| composition | unit cell, lab-measured |
|---|---|
| Na0.6CoO2 (powder, monoclinic) | a = 4.84 Å, b = 2.83 Å, c = 5.71 Å |
| La1.85Sr0.15Cu0.7Ni0.3O4 (powder, tetragonal) | a = 3.8 Å, c = 13.05 Å |
| TlNCS (orthorhombic, Pcmb setting, 298 K) | a = 6.8 Å, b = 6.78 Å |
| Bi2.2Sr2Ca0.8Cu2O8 (orthorhombic) | a = 5.41 Å, c = 30.89 Å |